[experimental] NbC0.3N0.7 (Fm-3m, rocksalt, maximum in Nb(C,N) series, anion vacancies almost filled): superconducting temperature = 18 K
[experimental] TmBa2Cu3O7 (zero resistance): superconducting temperature = 91.2 K
[experimental] PrRu4As12 (filled skutterudite, onset): superconducting temperature = 2.5 K
[experimental] ErNi2B2C (LuNi2B2C type): superconducting temperature = 11 K